SrMoO4 (n_infinity, electronic long-wavelength limit, in the basal plane) by measurement -> refractive index 1.867
GaP (F-43m, zinc blende) by measurement -> refractive index 2.9
ZnSe (polycrystal, at 5000 nm, hot-pressed) by measurement -> refractive index 2.4
K (Im-3m, at 128 nm, bcc) by measurement -> refractive index 0.964
Ca2Mn3Si3O12(OH) (Cmcm, at 589 nm, orientite, least principal value) by measurement -> refractive index 1.756
BaSO4 (Pnma, at 589 nm, baryte, greatest principal value, 843 K) by measurement -> refractive index 1.6345
Al2O3 (film, at 550 nm, deposited at 573 K) by measurement -> refractive index 1.63
MgRb2(SO4)2(H2O)6 (at 589 nm, greatest principal value, 298 K) by measurement -> refractive index 1.4779
K3Li2Nb5O15 (at 1064.2 nm, point group 4mm, along c) by measurement -> refractive index 2.1113
Na4P2O7(H2O)10 (at 589 nm, monoclinic, middle principal value) by measurement -> refractive index 1.453
(NH4)6MnMo9O32(H2O)8 (along c) by measurement -> refractive index 1.819
GaAs (F-43m, at 1020 nm, zincblende) by measurement -> refractive index 3.5
CdO (lithium light) by measurement -> refractive index 2.49
CdTe (at 1400 nm, 300 K) by measurement -> refractive index 2.7
NaMg2CrSi3O10 (at 589 nm, krinovite, biaxial crystal) by measurement -> refractive index 1.725
Al2O3 (at 73475 nm, sapphire, along c) by measurement -> refractive index 3.5508